## CaAl2Si4O12(H2O)6 (at 589 nm, chabazite, mean of ordinary and extraordinary)
Measured results
refractive index: 1.48

## KH2AsO4 (at 546.1 nm, approximate value, in the basal plane, 298 K)
Measured results
refractive index: 1.57

## Rb2Fe(SO4)2(H2O)6 (monoclinic, middle principal value)
Measured results
refractive index: 1.4874

## CaF2
Measured results
refractive index: 1.42

## LiNbO3 (in the basal plane)
Measured results
refractive index: 2.292

## Y3Al5O12 (Ia-3d, at 1380 nm, garnet, lightly Cr4+-doped laser crystal)
Measured results
refractive index: 1.81

## LiF (at 589 nm, Cr-doped)
Measured results
refractive index: 1.392

## MgHPO4(H2O)3 (at 589 nm, newberyite, single rounded value)
Measured results
refractive index: 1.5

## NaMnPO4 (at 589 nm, natrophilite, natural mineral, minor Fe for Mn, least principal value)
Measured results
refractive index: 1.671

## Al2O3 (at 404.656 nm, sapphire, in the basal plane, 297 K)
Measured results
refractive index: 1.7858

## KAl11O17 (at 589 nm, beta alumina, along c)
Measured results
refractive index: 1.642

## Ca7(PO4)2(SiO4)2 (at 589 nm, nagelschmidtite)
Measured results
refractive index: 1.66

## ZnO (at 633 nm, along c)
Measured results
refractive index: 2.006

## NiFe2O4 (at 589 nm)
Measured results
refractive index: 2.69

## PbF2 (at 12000 nm)
Measured results
refractive index: 1.62

## SiO2 (at 486.1 nm, quartz, relative to air, in the basal plane, 298 K)
Measured results
refractive index: 1.5496